{"formula": "ThO2 (ceramic, at 1 MHz)", "source": "experimental", "static permittivity": 19}
{"formula": "La2O3 (amorphous, film)", "source": "experimental", "static permittivity": 27}
{"formula": "Y2BaCuO5 (ceramic, microwave frequency, CIP sample)", "source": "experimental", "static permittivity": 8.3}
{"formula": "BaCO3 (witherite, along c)", "source": "experimental", "static permittivity": 6.4}
{"formula": "K0.95Li0.05Ta0.34Nb0.66O3 (unpoled, heating run, loss tangent 0.083, 298 K)", "source": "experimental", "static permittivity": 858}
{"formula": "SiO (film, evaporated film, Al electrodes, 298 K)", "source": "experimental", "static permittivity": 6}
{"formula": "SiO2 (amorphous, film, at 1 MHz, PECVD film, 3 at.% N)", "source": "experimental", "static permittivity": 4.6}
{"formula": "Ca10(PO4)6(OH)2 (film, hydroxyapatite, at 1 MHz, pulsed laser deposited, 298 K)", "source": "experimental", "static permittivity": 5.7}
{"formula": "Yb2BaCu0.5Zn0.5O5 (ceramic, at microwave frequency)", "source": "experimental", "static permittivity": 14}
{"formula": "NaCl (Fm-3m, rock salt, mineral sample, probably at 100 kHz or above)", "source": "experimental", "static permittivity": 5.6}
{"formula": "AgCl (low temperature)", "source": "experimental", "static permittivity": 9.5}
{"formula": "Ba0.7Sr0.3TiO3 (film, at 35 GHz, polycrystalline 390 nm film on rough LTCC ceramic, loss tangent 0.3, 300 K)", "source": "experimental", "static permittivity": 500}